Measurements on La0.9Sr0.1CoO3 (tracer diffusion, for O, 1073 K) yield a diffusion coefficient of 1.99e-10 cm²/s.
Measurements on Al (interdiffusion, 5.5-11.0 at.% Mg initially, for Mg, 850 K) yield a diffusion coefficient of 4.4e-09 cm²/s.
By experiment, one obtains for CoTe (polycrystal, γ, for Te, 683 K) a diffusion coefficient of 1.6e-09 cm²/s.
By experiment, one obtains for La2Ni0.5Cu0.5O4 (K2NiF4 type, tracer D*, oxygen-excess (4+delta), for O, 973 K) a diffusion coefficient of 7.5e-08 cm²/s.
Measurements on GaAs (for Te, 1273 K) yield a diffusion coefficient of 1e-13 cm²/s.
By experiment, one obtains for Na (self-diffusion, for Na, 247.5 K) a diffusion coefficient of 2.08e-10 cm²/s.
Measurements on Si (some tabulated values extrapolated from lower temperatures, for In, 1473 K) yield a diffusion coefficient of 7.3e-13 cm²/s.
By experiment, one obtains for Pr2NiO4 (K2NiF4 type, tracer diffusion, 0.2 bar O2, oxygen-excess, for O, 973 K) a diffusion coefficient of 1e-07 cm²/s.
By experiment, one obtains for Ti0.98Sn0.02 (β, partial diffusion coefficient, for Sn, 1523 K) a diffusion coefficient of 9.18e-09 cm²/s.
By experiment, one obtains for Se (trigonal, for Se, in the basal plane, 490 K) a diffusion coefficient of 6.5e-13 cm²/s.
Measurements on Mg0.4Mn1.6SiO4 (olivine, Mn-Mg interdiffusion, for Mn, along c, 1473 K) yield a diffusion coefficient of 1.39e-10 cm²/s.
By experiment, one obtains for Si (for Ti, 1373 K) a diffusion coefficient of 2.5e-08 cm²/s.
By experiment, one obtains for Ti (Im-3m, β, for Ti, 1333.15 K) a diffusion coefficient of 3.16e-09 cm²/s.
Measurements on CoO (self-diffusion, at 1013.25 hPa O2, for Co, 1373 K) yield a diffusion coefficient of 8.3e-09 cm²/s.
Measurements on La0.8Sr0.2FeO3 (perovskite, tracer D*, oxygen content 3+delta, for O, 973 K) yield a diffusion coefficient of 1e-09 cm²/s.
By experiment, one obtains for GaAs (film, intrinsic and low-doped regime, doping-independent constant term fitted to data, for Ga, 1173 K) a diffusion coefficient of 1.5e-17 cm²/s.